Lead(IV) oxide (PbO2) has a forbidden gap of around 1.7 eV. Zr3Pb is a metallic conductor, and has no forbidden gap. The accepted value for the forbidden gap of Pb3Nb2O8 is 2.72 eV. Pb2Rh has a forbidden gap of 0 eV. It is a metal.